Experiment gives Fe0.950Ni0.050 (ε (hcp), high-pressure phase, extrapolated to zero pressure, derivative assumed 4) a bulk modulus of 212 GPa.
Experiment gives MnS2 (Pa-3, pyrite) a bulk modulus of 76 GPa.
Experiments find that Ca5(PO4)3F (powder, apatite, natural mineral, isotropic compact, extrapolated from high pressure to full density) has a bulk modulus of 94 GPa.
Experiments find that Tm (P63/mmc, hcp, adiabatic, 300 K) has a bulk modulus of 44 GPa.
Experiments find that Cu (Fm-3m, fcc, 298 K) has a bulk modulus of 138 GPa.
Experiments find that Th (cubic, 298 K) has a bulk modulus of 58 GPa.
Experiments find that Pu has a bulk modulus of 54 GPa.
Experiments find that BaO (6-coordinated) has a bulk modulus of 66 GPa.
Experiments find that MgSiO3 (R-3, ilmenite, 300 K) has a bulk modulus of 212 GPa.
Experiment gives Al (291 K) a bulk modulus of 76 GPa.
Experiments find that Cd0.5Mn0.5Te (F-43m, zincblende) has a bulk modulus of 40 GPa.
Experiments find that PbTe (altaite, 298 K) has a bulk modulus of 38 GPa.
Experiment gives AgCl (derived from single-crystal elastic constants, 160 K) a bulk modulus of 48 GPa.
Experiments find that Sm (rhombohedral, 300 K) has a bulk modulus of 38 GPa.
Experiments find that BC2N (polycrystal, cubic (c-BC2N), nanocrystalline) has a bulk modulus of 259 GPa.
Experiments find that Pr (hexagonal) has a bulk modulus of 31 GPa.
Experiment gives MgAl2O4 (adiabatic, 500 K) a bulk modulus of 204 GPa.
Experiment gives ZnFe2O4 (Fd-3m, powder, spinel, isothermal, 2nd-order Birch-Murnaghan fit, K'=4 fixed, 1100 K) a bulk modulus of 140 GPa.
Experiments find that BaF2 (polycrystal, cubic, polycrystal average from single-crystal data, 293 K) has a bulk modulus of 57 GPa.
Experiments find that Hg (solid) has a bulk modulus of 38 GPa.
Experiment gives CdSiP2 (chalcopyrite) a bulk modulus of 97 GPa.
Experiment gives AlPO4 (berlinite, adiabatic, constant electric field, 298 K) a bulk modulus of 29 GPa.
Experiments find that La2CuO4 (powder, orthorhombic) has a bulk modulus of 135 GPa.
Experiments find that ZnAl2O4 (Fd-3m, powder, spinel, isothermal, 3rd-order Birch-Murnaghan fit, K' free, 298 K) has a bulk modulus of 204 GPa.
Experiments find that CaO (adiabatic, 900 K) has a bulk modulus of 103 GPa.
Experiment gives KMgF3 (Pm-3m, cubic perovskite) a bulk modulus of 70 GPa.
Experiment gives Mg65Cu25Tb10 (amorphous) a bulk modulus of 45 GPa.
Experiments find that MgSiO3 (I41/a, garnet) has a bulk modulus of 154 GPa.
Experiments find that Mo has a bulk modulus of 273 GPa.
Experiment gives SiO2 (α-quartz, adiabatic, isotropic average, 298 K) a bulk modulus of 38 GPa.
Experiments find that NaAlSi2O6 (clinopyroxene, adiabatic) has a bulk modulus of 143 GPa.
Experiments find that Fe0.808Co0.192 (pressure derivative assumed 4) has a bulk modulus of 169 GPa.